Reported measurements

[measured] PrCo4B (P6/mmm, CeCo4B type, 298 K): unit cell = c = 6.875 Å
[measured] GdScO3 (orthorhombic): unit cell = a = 5.45 Å, b = 5.75 Å, c = 7.93 Å